Reported measurements

| formula | band gap [eV], experimental |
|---|---|
| Si (Fd-3m, diamond, indirect, thermal gap, 300 K) | 1.1 |